Measured properties

As measured, Ca9.9Mg0.8(SiO4)3.4(AlO4)0.6O1.9Cl (I-42m, alinite) is found to have a density of 3010 kg/m³. As measured, Pu (ε, 783 K) is found to have a density of 16500 kg/m³. As measured, Cr (1200 K) is found to have a density of 6930 kg/m³. As measured, Li (293 K) is found to have a density of 534 kg/m³. As measured, MgMnSi2O6 (P21/c, kanoite) is found to have a density of 3660 kg/m³. Pb2Al2O5 (cubic) was studied experimentally, and its density equals 6650 kg/m³. As measured, Na3KAl4Si4O16 (nepheline) is found to have a density of 2620 kg/m³. Cu (nominal building-material weight) was studied experimentally, and its density equals 8910 kg/m³. As measured, Ho2Si2O7 (P-1, 293 K) is found to have a density of 6110 kg/m³. As measured, Al (rounded engineering value) is found to have a density of 2700 kg/m³. As measured, TiCl2 (hexagonal, 298 K) is found to have a density of 3130 kg/m³. Cr (1600 K) was studied experimentally, and its density equals 6830 kg/m³. As measured, CaSO4 (Cmcm, anhydrite) is found to have a density of 2970 kg/m³. As measured, FeS (α) is found to have a density of 4700 kg/m³. Si3N4 (293 K) was studied experimentally, and its density equals 3100 kg/m³. As measured, TiO2 (I41/amd, anatase) is found to have a density of 3880 kg/m³. CdSO4(H2O)7 (monoclinic, 298 K) was studied experimentally, and its density equals 2480 kg/m³. As measured, KMnO4 (orthorhombic, 298 K) is found to have a density of 2700 kg/m³. Cu0.706Zn0.294 (brass, 70/30 by mass) was studied experimentally, and its density equals 8550 kg/m³. As measured, SiC (α, 298 K) is found to have a density of 3220 kg/m³. As measured, S (β, 293 K) is found to have a density of 1960 kg/m³. As measured, Cr (298 K) is found to have a density of 7190 kg/m³. Ag (1200 K) was studied experimentally, and its density equals 9850 kg/m³. Cu (293 K) was studied experimentally, and its density equals 8950 kg/m³. As measured, Al2SiO5 (kyanite) is found to have a density of 3690 kg/m³.